Measured properties

Q: What ordered moment has been measured for NiS (P63/mmc, NiAs type, low-temperature phase, approximate, for Ni)?
A: 1.7 μB.

Task: give the experimental result for YMn2Si2 (approximate, common to the compound series, for Mn, 80 K).
Answer: ordered moment 1.8 μB